## KSH (Fm-3m, β (B1, rock-salt), high-temperature phase, above 440 K)
Lab-measured results
unit cell: a = 6.61 Å

## HoMn2O5
Lab-measured results
unit cell: a = 7.264 Å, b = 8.477 Å, c = 5.67 Å

## MoC (γ, hexagonal)
Lab-measured results
unit cell: c = 2.809 Å

## K0.5W0.5Ta0.5O3 (P4/mbm, tetragonal tungsten bronze)
Lab-measured results
unit cell: a = 12.36 Å, c = 3.9 Å

## Fe2MgTi3O10 (kennedyite, pseudobrookite group)
Lab-measured results
unit cell: a = 9.77 Å, b = 9.95 Å, c = 3.73 Å

## LiV3O8
Lab-measured results
unit cell: a = 6.68 Å, b = 3.6 Å, c = 12.03 Å

## Cs0.8K0.2Cl (Fm-3m, NaCl type, 843 K)
Lab-measured results
unit cell: a = 7.01 Å

## NpTe3 (NdTe3 type)
Lab-measured results
unit cell: a = 4.355 Å, b = 25.4 Å, c = 4.355 Å

## Bi2Mo2O9 (β, orthorhombic cell, different axis setting)
Lab-measured results
unit cell: a = 11.95 Å, b = 10.81 Å, c = 11.89 Å

## FeO (Fm-3m, wüstite, actual composition about Fe0.95O)
Lab-measured results
unit cell: a = 4.307 Å

## TbMn2O5
Lab-measured results
unit cell: a = 7.325 Å, b = 8.501 Å, c = 5.666 Å

## K3Ba1.5Ta6Si4O26 (P-62m, powder)
Lab-measured results
unit cell: a = 9.04 Å, c = 7.79 Å